Reported measurements

By experiment, one obtains for Na2S2O3(H2O)5 (mean over range, 273 to 307 K) a heat capacity of 86.2 cal/(mol K). Measurements on Se (298 K) yield a heat capacity of 6.09 cal/(mol K). By experiment, one obtains for FeSO4(H2O)4 (282 K) a heat capacity of 63.6 cal/(mol K). Measurements on K2Ni(SO4)2(H2O)6 (mean over the temperature range, 298 to 319 K) yield a heat capacity of 107 cal/(mol K).